Laboratory data

formula, source, core-level binding energy [eV]
"UO2 (4f5/2, for U)", experimental, 391.3
"Pd0.574Ag0.426 (3d3/2, for Pd)", experimental, 340.1
"Te (N2,3 (4p), for Te)", experimental, 110
"Eu (3d3/2, for Eu)", experimental, 1158.6